IrSi3Th is metallic, so its band gap is 0 eV. The conduction band of iron disilicide (FeSi2) lies 0.85 eV above its valence band. Cd4SiSe6 has a band gap of 1.95 eV. LaPt3Si has a band gap of 0 eV. It is a metal. RuSiTa is a metal (E_g = 0 eV). LaNiSi is a metal (E_g = 0 eV).